Experimental results

Q: What formation enthalpy has been measured for NaH (Fm-3m, NaCl type)?
A: -13.49 kcal/mol.

Q: What formation enthalpy has been measured for RbF(H2O)1.5 (298 K)?
A: -240.33 kcal/mol.

Task: give the experimental result for AlI3 (298 K).
Answer: formation enthalpy -72.8 kcal/mol

Task: give the experimental result for CaSiO3 (pseudowollastonite (α), 298 K).
Answer: formation enthalpy -377.4 kcal/mol

Q: What formation enthalpy has been measured for MnAs (NiAs type, 298 K)?
A: -13.7 kcal/mol.

Q: What formation enthalpy has been measured for W2N (cubic B1, 298 K)?
A: -17 kcal/mol.

Q: What formation enthalpy has been measured for Hg2Cl2 (298.15 K)?
A: -63.32 kcal/mol.

Task: give the experimental result for MgS (298 K).
Answer: formation enthalpy -79.4 kcal/mol

Q: What formation enthalpy has been measured for GaSe (298 K)?
A: -38.5 kcal/mol.

Q: What formation enthalpy has been measured for Na2TiO3 (298 K)?
A: -380 kcal/mol.

Q: What formation enthalpy has been measured for Ca2Fe5Si8O22(OH)2 (actinolite)?
A: -2515.2 kcal/mol.

Task: give the experimental result for TiCl3 (298 K).
Answer: formation enthalpy -165 kcal/mol